Values from experiment

As measured, NaClO3 ((100) face) is found to have a Vickers hardness of 107 kgf/mm². CrB2 was studied experimentally, and its Vickers hardness equals 2020 kgf/mm². As measured, VC (fcc, microhardness, 50 g load) is found to have a Vickers hardness of 2100 kgf/mm². PuAg3 (hexagonal) was studied experimentally, and its Vickers hardness equals 180 kgf/mm². Fe (673 K) was studied experimentally, and its Vickers hardness equals 45 kgf/mm².